Experimental results

Task: give the experimental result for AlPO4(H2O)2 (Pbca, at 589 nm, variscite, middle principal value).
Answer: refractive index 1.588

Q: What refractive index has been measured for LiIO3 (at 454.5 nm, along c, 298 K)?
A: 1.7638.

Task: give the experimental result for Al9HSi4Fe2O24 (C2/m, at 589 nm, staurolite, least principal value).
Answer: refractive index 1.74

Task: give the experimental result for BeSO4(H2O)4 (at 589 nm, tetragonal, in the basal plane, 298 K).
Answer: refractive index 1.4713

Task: give the experimental result for NaCl (film, at 58000 nm).
Answer: refractive index 1.45

Q: What refractive index has been measured for Ca4Mn4(SiO4)5(H2O)4 (at 589 nm, orientite, middle principal value)?
A: 1.776.

Q: What refractive index has been measured for AgI (at 589 nm, α (iodyrite), hexagonal, along c)?
A: 2.22.

Q: What refractive index has been measured for Na2H2P2O7 (at 589 nm, least principal value)?
A: 1.51.

Q: What refractive index has been measured for CaCO3 (R-3c, at 404.6 nm, calcite, relative to air, in the basal plane, 288 K)?
A: 1.6813.

Task: give the experimental result for CdTe (F-43m, sphalerite, average between LO phonon and gap (n infinity), 298 K).
Answer: refractive index 2.6

Q: What refractive index has been measured for BaB2O4 (R3c, at 1014 nm, β, along c)?
A: 1.5433.

Task: give the experimental result for SiO2 (amorphous, silica glass, average index, visible light).
Answer: refractive index 1.46